Reported measurements

CaBaCo4O7 by measurement -> Curie temperature 64 K
FeCr2S4 (sample containing Sn probe atoms) by measurement -> Curie temperature 162 K
Gd5Ge2Si1.54Sn0.46 (first-order magnetostructural transition) by measurement -> Curie temperature 218.4 K
PrCo2B2 by measurement -> Curie temperature 19.5 K
GdFe2 (crystalline) by measurement -> Curie temperature 796 K
Mn1.8Sn (P63/mmc, Ni2In type) by measurement -> Curie temperature 256 K
Ni0.98Co0.02Fe2O4 (Fd-3m, spinel) by measurement -> Curie temperature 863 K
La0.65Ca0.35MnO3 (at 1610 Oe) by measurement -> Curie temperature 220 K
La0.7Sr0.3MnO3 (approximate) by measurement -> Curie temperature 370 K
Fe0.5Co0.5 by measurement -> Curie temperature 1253 K
EuFe4Sb12 (filled skutterudite) by measurement -> Curie temperature 82 K
CaCu3Fe2Re2O12 (quadruple perovskite) by measurement -> Curie temperature 560 K